Values from experiment

When Fe (273 to 373 K) is measured, the thermal conductivity is 71 W/(m K).